composition, source, refractive index
"Ca3Fe2(SiO4)3 (at 589 nm, andradite)", experimental, 1.888
Nd2O3 (at 2000 nm), experimental, 1.95
Sn2P2S6 (at 1313 nm), experimental, 2.8
"(CdSO4)3(H2O)8 (yellow light, middle principal value)", experimental, 1.565
"CdTe (film, near infrared)", experimental, 3.05
"LiAu(CN)2 (at 589 nm, least principal value)", experimental, 1.975
"BaTiO3 (at 589 nm, tetragonal, along c)", experimental, 2.371
"In2S3 (γ, Sb-doped, 300 K)", experimental, 2.84
Ir (at 632.8 nm), experimental, 2.52
"MgF2 (film, nominal, visible range)", experimental, 1.38
RbMnF3, experimental, 1.459
"CsF (at 300 nm, cubic, 298 K)", experimental, 1.506
"SiO2 (amorphous, film, thermal oxide grown on n-type 6H-SiC, 298 K)", experimental, 1.463
"CoAl2O4 (pigment, visible light)", experimental, 1.74
"LiIO3 (hexagonal, in the basal plane)", experimental, 1.883
"GaAs (at 37100 nm, approximate, at extinction peak)", experimental, 6.6
"NaAlCO3(OH)2 (at 589 nm, least principal value)", experimental, 1.462
"InP (at 317.9 nm, 300 K)", experimental, 3.0736
"CdTe (F-43m, sphalerite, average between LO phonon and gap (n infinity), 298 K)", experimental, 2.6
"Be3Al2Si6O18 (at 589 nm, beryl, natural emerald, Borur, Colombia, in the basal plane)", experimental, 1.576
"NiSO4(H2O)7 (at 589 nm, greatest principal value, 298 K)", experimental, 1.492
Na0.4K0.6Cl (at 589 nm), experimental, 1.5085
"Fe2SiO4 (at 589 nm, olivine, greatest principal value)", experimental, 1.886
"PbO (Pbcm, at 671 nm, massicot (orthorhombic), least principal value)", experimental, 2.51
"Al4(PO4)3(OH)3 (C2/c, at 589 nm, trolleite, least principal value)", experimental, 1.619
"AlPO4(H2O)2 (at 589 nm, variscite, another sample, water content may differ, middle principal value)", experimental, 1.565
"PbWO4 (raspite, single tabulated value)", experimental, 2.27
"SiO2 (amorphous, at 193 nm, fused silica)", experimental, 1.563
"H2O (ice, microwave)", experimental, 1.75
"BiF3 (at 1000 nm, thin-film databook value)", experimental, 1.74
"(NH4)2Mn(SO4)2(H2O)6 (at 670.8 nm, greatest principal value, 298 K)", experimental, 1.4882
"CaSO3(H2O)0.5 (Pbcn, at 589 nm, hannebachite, least principal value)", experimental, 1.596